Measured properties

Q: What density has been measured for Fe (Im-3m, α)?
A: 7.8 g/cm³.

Q: What density has been measured for SrTiO3 (Pm-3m, cubic)?
A: 5.117 g/cm³.

Task: give the experimental result for CaMgSi2O6 (diopside, relative density of natural mineral).
Answer: density 3.3 g/cm³

Task: give the experimental result for Cs2Hg2USe5 (monoclinic, 153 K).
Answer: density 6.47 g/cm³

Task: give the experimental result for Si3N4 (ceramic, commercial sintered ceramic (IRBAS)).
Answer: density 3.18 g/cm³

Q: What density has been measured for ZrO2 (free from Hf)?
A: 5.73 g/cm³.

Task: give the experimental result for Fe0.5Mn0.5WO4 (P2/c, wolframite, 298 K).
Answer: density 7.376 g/cm³

Task: give the experimental result for Mg (P63/mmc, hcp, 99.9% Mg, 293 K).
Answer: density 1.74 g/cm³